C (graphite) | measured | Debye temperature 410 K
Tb (calorimetric) | measured | Debye temperature 176 K